Ir₃La has a gap of 0 eV. It is a metal. CeIrIn₅ has no gap: it is a metal.